Experimental results

Ca2FeSi2O7 (at 589 nm, least principal value) | experimental | refractive index 1.673
Bi (at 589 nm) | experimental | refractive index 1.782
Pt(NH3)2(NO2)2 (at 589 nm, trans isomer, middle principal value) | experimental | refractive index 1.779
ZnS (at 1000 nm, Cleartran grade, 298 K) | experimental | refractive index 2.27
CaAl2Si2O8(H2O)4.5 (at 589 nm, gismondine, least principal value) | experimental | refractive index 1.531
Ag (film, at 550 nm) | experimental | refractive index 0.055
SiO2 (quartz, visible light, exact wavelength uncertain, along c) | experimental | refractive index 1.553
Na6P2Mo5O23(H2O)14 (at 589 nm, middle principal value) | experimental | refractive index 1.6411
K2Li2Fe(CN)6(H2O)3 (at 589 nm, least principal value, 298 K) | experimental | refractive index 1.5883
CaZrSi3O9(H2O)2 (P63/mmc, at 589 nm, calcium catapleiite, along c) | experimental | refractive index 1.639
ZrF4 (C2/c, at 589 nm, monoclinic, least principal value) | experimental | refractive index 1.57
Mn2O3 | experimental | refractive index 2.35
CsBr (Pm-3m, at 656 nm, β, CsCl type) | experimental | refractive index 1.6924
CuFe6(PO4)4(OH)8(H2O)4 (at 589 nm, chalcosiderite, single value for anisotropic crystal) | experimental | refractive index 1.84
TiO2 (at 589 nm, rutile, in the basal plane) | experimental | refractive index 2.6
ZnS (at 400 nm, uniaxial crystal, along c) | experimental | refractive index 2.564